Reported measurements

CuCl2(H2O)2 (eriochalcite, square-planar bond, for Cu-Cl) by measurement -> bond length 2.3 Å
NH4CrO3F (Pnma, orthorhombic, for Cr-F) by measurement -> bond length 1.7 Å
Co (Fm-3m, fcc, for Co-Co) by measurement -> bond length 2.5 Å
CaSO4(H2O)2 (gypsum, shorter of two O-H bonds in water molecule, for O-H) by measurement -> bond length 0.94 Å
YVO4 (I41/amd, zircon, shorter of two rare-earth-oxygen distances, for Y-O) by measurement -> bond length 2.3 Å
Fe3P (crystalline, average over neighbour shell, for Fe-P) by measurement -> bond length 2.3 Å
Na (for Na-Na, 298 K) by measurement -> bond length 3.7 Å
Al2Si4O10(OH)2 (pyrophyllite, mean over the six bonds of the octahedral site, for Al-O) by measurement -> bond length 1.9 Å
CsHgBr3 (Pm-3m, perovskite, for Cs-Br) by measurement -> bond length 4.1 Å
YAlGe (Cmcm, for Al-Al) by measurement -> bond length 2.9 Å
Po (Pm-3m, α, simple cubic, for Po-Po, 298 K) by measurement -> bond length 3.4 Å
AlN (P63mc, wurtzite, longer of two bond types, for Al-N) by measurement -> bond length 1.9 Å
Cs2PtI4(I2) (square-planar Pt(II) bonds, for Pt-I) by measurement -> bond length 2.6 Å
Al0.015V0.985O2 (M2 (monoclinic), short distance in paired V(1) chain, for V-V) by measurement -> bond length 2.5 Å
PtBr4 (ZrCl4 type, shortest of the inequivalent bonds, for Pt-Br) by measurement -> bond length 2.5 Å
S (P21/c, α-S9, monoclinic, mean intramolecular bond length, for S-S) by measurement -> bond length 2.1 Å
MgSiO3 (enstatite, mean over octahedral M1 site, for Mg-O) by measurement -> bond length 2.1 Å
Bi2O3 (α, mean of three short bonds, six-coordinate Bi site, for Bi-O) by measurement -> bond length 2.2 Å
Co2SiO4 (Pnma, olivine (α), average over polyhedra, for Si-O, 298 K) by measurement -> bond length 1.6 Å
KBrF4 (square planar BrF4 group, for Br-F) by measurement -> bond length 1.9 Å
As2Te3 (three short bonds, for As-Te) by measurement -> bond length 2.7 Å
Nb3Sn (Pm-3n, A15, within Nb chains, for Nb-Nb) by measurement -> bond length 2.6 Å
DySe (Fm-3m, NaCl type (B1), for Dy-Se) by measurement -> bond length 2.9 Å
Ca2CuO3 (Immm, for Cu-O) by measurement -> bond length 1.9 Å
ZnO (for Zn-O) by measurement -> bond length 2 Å
Ca10(PO4)6(OH)2 (average, for P-O) by measurement -> bond length 1.5 Å
Cu3(H2O)16Zr2F14 (average Zr-F, eight-coordinate Zr, for Zr-F) by measurement -> bond length 2.1 Å
Co (P63/mmc, hexagonal closest packed (A3), shorter of two near-neighbour distances, for Co-Co) by measurement -> bond length 2.5 Å
Sr1.9Eu0.1Si5N8 (Pmn21, shortest, Si3-N1, for Si-N) by measurement -> bond length 1.6 Å
Nb7P4 (Nb7P4 type, mC44, shortest Nb-Nb distance, for Nb-Nb) by measurement -> bond length 2.9 Å
MnZrF6(H2O)5 (average Zr-F, eight-coordinate Zr, for Zr-F) by measurement -> bond length 2.1 Å
FeP2 (loellingite, two of the six metal-anion bonds, for Fe-P, 298 K) by measurement -> bond length 2.2 Å